Experimental results

Measurements on Fe0.902Ni0.098 (α (bcc)) yield a density of 7.9 g/cm³. Measurements on ZnS (powder, commercial pigment, 98% ZnS) yield a density of 4 g/cm³. Measurements on I2O5 (298 K) yield a density of 5 g/cm³. Measurements on FeS (troilite, 298 K) yield a density of 4.8 g/cm³.